Laboratory data

FeCl2 (R-3m, CdCl2 type, extrapolated to 0 K, for Fe) by measurement -> ordered moment 4.5 μB